Measured properties

| compound | density [g/cm³], measured |
|---|---|
| FeAsS (P21/c, arsenopyrite type, 298 K) | 6.1 |
| KCr(SO4)2(H2O)12 (chrome alum) | 1.8 |
| GaSb | 5.7 |
| Pr2O3 (P-3m1, trigonal) | 6.9 |
| PrN (cubic, theoretical (fully dense) density) | 7.5 |
| FeBr2 (298 K) | 4.6 |
| BaCo2Fe16O27 (W-type hexaferrite) | 5.3 |
| AgGaS2 | 4.7 |
| Rb (given as specific gravity) | 1.5 |
| Mg1.8Fe0.2SiO4 (Pnma, olivine) | 3.3 |
| NaF (80 K) | 2.8 |
| BaMg(CO3)2 (R32, powder, norsethite, X-ray density) | 3.8 |
| Y3Al5O12 (cubic, synthetic) | 4.6 |
| Ca2SiO4 (γ (shannonite)) | 3 |
| PrB6 | 4.9 |
| Al2O3 (ceramic, 99.5% alumina) | 4 |